Laboratory data

When SiC (ceramic, engineering ceramic, density 3100 kg/m3, 298 K) is measured, the Young's modulus is 410 GPa.

When Ti2SC (211 MAX phase) is measured, the Young's modulus is 293 GPa.

When Au (isotropic) is measured, the Young's modulus is 78 GPa.

Researchers measured C (graphite, whisker, along its axis) and found that its Young's modulus is 980 GPa.

When TiO2 (P42/mnm, rutile) is measured, the Young's modulus is 290 GPa.

Researchers measured ThO2 (thorianite, 1473 K) and found that its Young's modulus is 207 GPa.

Researchers measured Ir (Fm-3m, fcc) and found that its Young's modulus is 528 GPa.

When SiC (β, average of VLS whiskers, along whisker axis) is measured, the Young's modulus is 581 GPa.

Researchers measured BaTiO3 (ceramic, poled commercial ceramic, constant field, 298 K) and found that its Young's modulus is 118 GPa.

When C (Fd-3m, diamond, approximate) is measured, the Young's modulus is 1170 GPa.

Researchers measured TiC (nominal handbook value) and found that its Young's modulus is 462 GPa.

When SiC (F-43m, film, 3C, epitaxial on Si(100), at 50 nm indentation depth, 298 K) is measured, the Young's modulus is 395 GPa.

When B4C (300 K) is measured, the Young's modulus is 434 GPa.

Researchers measured SiC (ceramic, hot-pressed with additive, <1% porosity, 298 K) and found that its Young's modulus is 439 GPa.

When MgO (ceramic, sintered, 3-7% porosity) is measured, the Young's modulus is 220 GPa.

Researchers measured SiC (ceramic, pressureless sintered, 298 K) and found that its Young's modulus is 303 GPa.

Researchers measured Ca and found that its Young's modulus is 23.54 GPa.

Researchers measured B (fibre) and found that its Young's modulus is 379 GPa.

When CsI (polycrystal, cubic, 293 K) is measured, the Young's modulus is 18 GPa.

Researchers measured MgO (derived from single-crystal compliances, along [110], 298 K) and found that its Young's modulus is 316.4 GPa.

Researchers measured MgTi2O5 (298 K) and found that its Young's modulus is 250 GPa.

When Si3N4 (ceramic, hot pressed, about 1% Mg and Fe impurities, stress perpendicular to pressing direction, 1273 K) is measured, the Young's modulus is 270 GPa.

When BeO is measured, the Young's modulus is 357 GPa.

When Ca10(PO4)6(OH)2 (ceramic, hydroxyapatite, 98% dense, hot isostatically pressed) is measured, the Young's modulus is 116 GPa.

Researchers measured KF and found that its Young's modulus is 41 GPa.

When SiO2 (amorphous, fused silica) is measured, the Young's modulus is 70.6 GPa.

When ZnS (polycrystal, Irtran 2, hot-pressed, 298 K) is measured, the Young's modulus is 96.5 GPa.

When Pt is measured, the Young's modulus is 158.58 GPa.

Researchers measured (ZrO2)0.98(Y2O3)0.02 (ceramic, tetragonal, hot-pressed, 9 kHz, 298 K) and found that its Young's modulus is 205 GPa.

When W (single crystal or bulk) is measured, the Young's modulus is 410 GPa.

Researchers measured Al2O3 (whisker) and found that its Young's modulus is 496.2 GPa.

Researchers measured BiNi0.85Fe0.15O3 and found that its Young's modulus is 138 GPa.